## Fe2O3 (α, Ni-doped, Ni/Fe ratio 0.05)
Experimental results
unit cell: a = 5.038 Å, c = 13.772 Å

## HfN (Fm-3m, B1)
Experimental results
unit cell: a = 4.526 Å